Values from experiment

compound	zone-centre LO phonon (measured) [cm⁻¹]
GaP (ZnS structure)	401
GaAs	297
CdSe (P63mc, wurtzite, A1)	213
KBr (at 5 K or lower, 5 K)	166
AlSb	336
PbF2 (Fm-3m, fluorite, 295 K)	337
CdS0.77Se0.23 (lower of two modes, polarization not determined)	196
CdS	305
GaN (P63mc, wurtzite, E1, 298 K)	740
Zn0.96Mn0.04Te (approximate value, 1.6 K)	215
PbS (cubic)	212
PbS (Fm-3m, NaCl type, 300 K)	212
BaF2 (Fm-3m, fluorite, 300 K)	330
GaSb	240.3
KCl (at 77 or 295 K)	211
NaI (Fm-3m)	181